compound	zone-centre TO phonon (experimental) [meV]
GaAs (p-type, doped)	33.5
InAs (F-43m, zinc blende, 300 K)	27.1
Ga0.40In0.60P0.15As0.85 (F-43m, zincblende, TO2, lower of two TO modes)	28